In the laboratory, Ca3Fe2(SiO4)3 (andradite, mean of six cation-oxygen distances in octahedral site, for Fe-O) shows a bond length of 2.024 Å.

In the laboratory, Cr1.15Na0.34Se2 (rhombohedral, for Cr-Se) shows a bond length of 2.48 Å.

According to lab measurements, BaPuO3 (Pnma, powder, GdFeO3 type, shortest of three Pu-O distances, for Pu-O) has a bond length of 2.223 Å.

In the laboratory, K2MoO2F4(H2O) (P21/c, F trans to O, for Mo-F) shows a bond length of 2 Å.

According to lab measurements, Rb (for Rb-Rb) has a bond length of 4.96 Å.

In the laboratory, H2SO4 (mean S-O (not S-OH) in H2SO4 groups, for S-O) shows a bond length of 1.426 Å.

According to lab measurements, Sc2O3 (cubic, for Sc-O) has a bond length of 2.15 Å.

According to lab measurements, Fe2Si2O6 (Pbca, orthopyroxene, mean of six M2-O bonds, for Fe-O) has a bond length of 2.228 Å.

According to lab measurements, AlB2 (for B-B) has a bond length of 1.73 Å.

According to lab measurements, Mo (Im-3m, bcc, listed as atomic diameter, for Mo-Mo) has a bond length of 2.725 Å.

According to lab measurements, CaO (for Ca-O) has a bond length of 2.405 Å.

According to lab measurements, NbOBr2 (for Nb-Nb) has a bond length of 3.12 Å.